Values from experiment

Au (for Au, 953 to 1333 K) | lab-measured | activation energy of diffusion 1.9644 eV
PbS (for Cu, 373 to 673 K) | lab-measured | activation energy of diffusion 0.31 eV
Fe75Si25 (Fm-3m, DO3, for Fe) | lab-measured | activation energy of diffusion 1.65 eV
GaAs (for Se, 1273 to 1473 K) | lab-measured | activation energy of diffusion 4.16 eV
BeO (ceramic, tritium diffusion, sintered, for T) | lab-measured | activation energy of diffusion 2.1 eV
Cu (for Co, 973 to 1348 K) | lab-measured | activation energy of diffusion 2.346 eV
Cu2O (polycrystal, for O, 1300 to 1390 K) | lab-measured | activation energy of diffusion 1.73 eV
Fe (fcc, for Fe) | lab-measured | activation energy of diffusion 2.7753 eV
Si (interstitial oxygen, for O) | lab-measured | activation energy of diffusion 2.561 eV
Fe (Fm-3m, austenite (fcc), Fe-C alloy, 0.2% C, for C, 1123 to 1573 K) | lab-measured | activation energy of diffusion 1.5568 eV
AgCl (for Cd) | lab-measured | activation energy of diffusion 1.17 eV
InSb (vapor diffusion, concentration dependence not taken into account, for Zn) | lab-measured | activation energy of diffusion 1.6 eV
Ge (electronically intrinsic, for P, 923 to 1193 K) | lab-measured | activation energy of diffusion 2.85 eV
W (for Zr) | lab-measured | activation energy of diffusion 3.3 eV
Ag (fcc, for Au) | lab-measured | activation energy of diffusion 2 eV
CaF2 (Fm-3m, fluorite, for F) | lab-measured | activation energy of diffusion 2 eV
Si0.88Ge0.12 (film, relaxed MBE layer, for B, 1073 to 1198 K) | lab-measured | activation energy of diffusion 3.3 eV
ZnO (interstitial Ag, ion-implanted, effective migration energy, for Ag) | lab-measured | activation energy of diffusion 1.77 eV
Th (Fm-3m, α, fcc, for N, 1173 to 1673 K) | lab-measured | activation energy of diffusion 0.9757 eV
InAs (F-43m, zincblende, for Mg) | lab-measured | activation energy of diffusion 1.17 eV
Al0.66Ga0.34As (film, from diffusion depth squared over time, ZnO-SiO2 film source, for Zn) | lab-measured | activation energy of diffusion 1.7 eV
CuI (β and α, above 370 C, one fit across both phases, for I) | lab-measured | activation energy of diffusion 1.4831 eV
PbCl2 (for Pb, 455 to 543 K) | lab-measured | activation energy of diffusion 1.5524 eV
Fe (0.14 at.% Cu, for Cu, 1073 to 1473 K) | lab-measured | activation energy of diffusion 2.65 eV